Experimental results

TiC (from single-crystal measurements) was studied experimentally, and its Young's modulus equals 500 GPa.
As measured, Cu (approximate, sample dependent) is found to have a Young's modulus of 124 GPa.
Ti (polycrystal, commercially pure grade TA2) was studied experimentally, and its Young's modulus equals 102 GPa.
As measured, Si (amorphous, uncertainty 20 GPa, 298 K) is found to have a Young's modulus of 80 GPa.
CeIrIn5 (tetragonal, derived from measured stiffnesses, along a, 295 K) was studied experimentally, and its Young's modulus equals 129 GPa.
Mg was studied experimentally, and its Young's modulus equals 44.5 GPa.
As measured, CaLa2S4 is found to have a Young's modulus of 96 GPa.
ZnS (ceramic, hot pressed, 298 K) was studied experimentally, and its Young's modulus equals 96.5 GPa.
Al (fcc, 298 K) was studied experimentally, and its Young's modulus equals 68.9 GPa.
As measured, Ta (Im-3m, bcc) is found to have a Young's modulus of 184.66 GPa.
Pd (Fm-3m, fcc) was studied experimentally, and its Young's modulus equals 115.5 GPa.
W (fibre or wire) was studied experimentally, and its Young's modulus equals 413 GPa.
As measured, W (along [100], 293 K) is found to have a Young's modulus of 390 GPa.
ZrO2 (polycrystal) was studied experimentally, and its Young's modulus equals 250 GPa.
Al2O3 (ceramic, 99.5% Al2O3, below 0.5% porosity) was studied experimentally, and its Young's modulus equals 400 GPa.
PbS (Fm-3m, galena) was studied experimentally, and its Young's modulus equals 71.5 GPa.
As measured, NbB2 is found to have a Young's modulus of 505 GPa.
As measured, MoS2 (monolayer, exfoliated monolayer, from 2D modulus, in the basal plane) is found to have a Young's modulus of 270 GPa.
As measured, U (polycrystal, as cast, 298 K) is found to have a Young's modulus of 205 GPa.
As measured, BN (polycrystal, cubic, sintered) is found to have a Young's modulus of 900 GPa.
SiC (ceramic, α, sintered, 97% dense, 298 K) was studied experimentally, and its Young's modulus equals 385 GPa.
U (α) was studied experimentally, and its Young's modulus equals 205 GPa.
As measured, Al (along [111]) is found to have a Young's modulus of 75.54 GPa.
As measured, Fe (along [111], 298 K) is found to have a Young's modulus of 272 GPa.